formula	unit cell (experimental)
PbCuAs2O7	a = 5.553 Å, b = 8.404 Å, c = 13.011 Å
GdFe10Cr2 (I4/mmm, ThMn12 type)	a = 8.515 Å, c = 4.766 Å
RbCl (cF8)	a = 6.58 Å
PbSc0.5Ta0.5O3 (perovskite, cubic or pseudocubic cell)	a = 4.08 Å